Values from experiment

- Ca0.591Na0.409Mg0.591Al0.409Si2O6 (omphacite, hydrous, about 710 ppm water): elastic constant C33 (experimental) 250 GPa